Reported measurements

When Pb2SO5 is measured, the density is 7.02 g/cm³.